Laboratory data

## Sr(BrO3)2(H2O) (I2/c setting)
Lab-measured results
unit cell: a = 8.87 Å, b = 7.61 Å, c = 9.37 Å

## (NH4)2Ga2(PO4)(HPO4)F3 (orthorhombic)
Lab-measured results
unit cell: a = 12.5 Å, b = 7.7 Å, c = 9.85 Å

## EuCrO3 (orthorhombic)
Lab-measured results
unit cell: c = 7.62 Å

## Fe0.94Ru0.06 (cI2)
Lab-measured results
unit cell: a = 2.88 Å